Laboratory data

Q: What resistivity has been measured for Th (Fm-3m, fcc, 295 K)?
A: 15.2 μΩ cm.

Task: give the experimental result for TiSi2 (Fddd, film, C54, 298 K).
Answer: resistivity 15 μΩ cm

Q: What resistivity has been measured for Pt0.826Rh0.174 (10 wt% Rh alloy, 773 K)?
A: 33.7 μΩ cm.

Q: What resistivity has been measured for Ta (bcc, 273 K)?
A: 13.6 μΩ cm.

Task: give the experimental result for Ba (Im-3m, bcc, electrical conductivity, 300 K).
Answer: resistivity 38.5 μΩ cm

Task: give the experimental result for Bi (73 K).
Answer: resistivity 34.8 μΩ cm

Q: What resistivity has been measured for Ni0.975Co0.025 (77 K)?
A: 1.6 μΩ cm.

Q: What resistivity has been measured for Po (residual resistivity subtracted, 295 K)?
A: 46 μΩ cm.

Task: give the experimental result for Sn (at standard temperature, along c).
Answer: resistivity 13.1 μΩ cm

Q: What resistivity has been measured for Cu (annealed copper standard, 293 K)?
A: 1.724 μΩ cm.

Task: give the experimental result for Cs (bcc, 77 K).
Answer: resistivity 4.5 μΩ cm

Task: give the experimental result for Ag (Fm-3m, fcc, 293 K).
Answer: resistivity 1.62 μΩ cm

Task: give the experimental result for Ni (bulk).
Answer: resistivity 7.2 μΩ cm

Task: give the experimental result for Na0.314Pb0.686 (β, 373 K).
Answer: resistivity 110 μΩ cm

Task: give the experimental result for La3Cu4P4O2 (polycrystal, 300 K).
Answer: resistivity 250 μΩ cm

Q: What resistivity has been measured for Pt (200 K)?
A: 6.94 μΩ cm.

Q: What resistivity has been measured for Ti (polycrystal, 75 K)?
A: 4.1 μΩ cm.

Task: give the experimental result for Cu (813 K).
Answer: resistivity 5.5 μΩ cm

Task: give the experimental result for Fe0.651Ni0.349 (composition converted from nominal wt% Ni).
Answer: resistivity 75 μΩ cm

Q: What resistivity has been measured for Sm (rhombohedral, total resistivity, 291 K)?
A: 94 μΩ cm.

Q: What resistivity has been measured for Pd (polycrystal, 500 K)?
A: 17.94 μΩ cm.

Task: give the experimental result for Rh (298 K).
Answer: resistivity 4.6 μΩ cm

Task: give the experimental result for Au (bulk).
Answer: resistivity 2 μΩ cm

Task: give the experimental result for Y (298 K).
Answer: resistivity 55.6 μΩ cm